Measured properties

composition, source, formation enthalpy [kcal/mol]
CaSiO3 (β-wollastonite), experimental, -390.76
Ca3N2, experimental, -103.2
AmCl3 (298 K), experimental, -251
KH (298 K), experimental, -14.2
Na2Ca8Al6O18 (298 K), experimental, -2577.4
"GeO2 (apparently amorphous form, 298 K)", experimental, -128.1
MgCO3 (291 K), experimental, -267.8
NaCN (298 K), experimental, -20.91
"MnS (alabandite, 298 K)", experimental, -49
Zn3As2 (298 K), experimental, -32.2
Na2CrO4(H2O)4 (298 K), experimental, -601.3
"TbTl3 (Pm-3m, AuCu3 type, 298 K)", experimental, -34.08
"SnO2 (crystalline, 298 K)", experimental, -137.5
NiCl2 (298 K), experimental, -75.5
RbOH, experimental, -101.99
Cr2N (298 K), experimental, -30.5
"Na2Ca3Si6O16 (crystalline, not glass, 298 K)", experimental, -1998.7
"CuCl2 (monoclinic, 298 K)", experimental, -49.2
"HgO (hexagonal, red form)", experimental, -21.4
FeSO4, experimental, -217.2
"Se (amorphous, glassy, 298 K)", experimental, 1.2
"SiO2 (approximate value, 298 K)", experimental, -210
CoF3 (298 K), experimental, -185
BeB9 (298 K), experimental, -38.6
"GeO2 (amorphous, 298 K)", experimental, -128.4
Ca10F2(PO4)6 (fluorapatite), experimental, -3287.4
"PbB6O10 (polycrystal, 298 K)", experimental, -1003
Mg3N2 (298 K), experimental, -116
CaWO4 (298 K), experimental, -381.5
"IrO2 (TiO2 type, 298 K)", experimental, -57.7
"Au0.84Sn0.16 (P63/mmc, ε-brass type (A3), 298 K)", experimental, -0.97
PrO2, experimental, -231